[experimental] Bi (from low-temperature T^3 heat capacity, calorimetric): Debye temperature = 118 K
[experimental] V (low-temperature limit, calorimetric): Debye temperature = 380 K
[experimental] Mo0.240Re0.204Ru0.299Pd0.117Pt0.140 (P63/mmc, hcp, calorimetric): Debye temperature = 411 K
[experimental] KCl (Fm-3m, NaCl type, calorimetric): Debye temperature = 232 K
[experimental] NbC0.83 (ordered Nb6C5, ordered; acoustic modes only, half the atoms counted, calorimetric): Debye temperature = 391 K
[experimental] Pb0.99Mn0.01Te (elastic): Debye temperature = 161 K
[experimental] KCl (from low-temperature heat capacity at T, calorimetric, 14 K): Debye temperature = 213 K
[experimental] Th (Fm-3m, α, A1): Debye temperature = 165 K
[experimental] Hg (solid): Debye temperature = 72 K
[experimental] VC0.88 (Fm-3m, B1 (NaCl type), calorimetric): Debye temperature = 659 K
[experimental] ZnTe: Debye temperature = 223 K
[experimental] Pd (low-temperature limit, calorimetric): Debye temperature = 274 K
[experimental] Cr: Debye temperature = 589 K
[experimental] Bi2Sr2CaCu2O8 (ceramic, calorimetric): Debye temperature = 260 K
[experimental] C (Fd-3m, diamond, calorimetric): Debye temperature = 2000 K
[experimental] Th (fcc): Debye temperature = 170 K